Reported measurements

| composition | Vickers hardness [kgf/mm²], experimental |
|---|---|
| CuCoNiCrFe (polycrystal, fcc, as-cast) | 133 |
| NbBe12 | 1200 |
| Nb0.324Ni0.191Al0.485 (P63/mmc, polycrystal, MgZn2-type Laves, grains in two-phase alloy) | 1152 |
| SiC (approximate) | 3200 |
| Pb | 6.7 |
| Rh (fcc) | 120 |
| Ir (fcc, annealed) | 370 |
| Al2Ca (293 K) | 356 |